Q: What density has been measured for Al2(SO4)3(H2O)18 (alunogen, natural mineral, water content may be below 18)?
A: 1.77 g/cm³.

Task: give the experimental result for CaF2 (theoretical density).
Answer: density 3.18 g/cm³